Experimental results

Task: give the experimental result for (NH4)2Ni(BeF4)2(H2O)6 (H4_4 ((NH4)2Mg(SO4)2(H2O)6 type)).
Answer: unit cell a = 9.04 Å, b = 12.31 Å, c = 6.04 Å

Task: give the experimental result for CaMg(CO3)2 (R-3, dolomite).
Answer: unit cell a = 4.84 Å, c = 15.95 Å

Q: What unit cell has been measured for WC0.50 (P-3m1, β''-W2C (α-W2C), C6 anti-CdI2 type)?
A: a = 3.001 Å, c = 4.728 Å.

Q: What unit cell has been measured for Ag2HgSnS4 (orthorhombic)?
A: c = 6.71 Å.

Task: give the experimental result for Ni2FeS4 (Fd-3m, D7_2).
Answer: unit cell a = 9.45 Å

Task: give the experimental result for Sb2S2O (kermesite, triclinic crystal described in 8 times larger monoclinic cell).
Answer: unit cell a = 20.972 Å, b = 8.16 Å, c = 20.378 Å

Q: What unit cell has been measured for Zn0.76Fe2.24O4 (Fd-3m, powder, spinel, fine-grained, crystallites about 60 nm)?
A: a = 8.427 Å.

Q: What unit cell has been measured for Cd5(VO)V2(PO4)6?
A: a = 15.861 Å, b = 4.71 Å, c = 24.16 Å.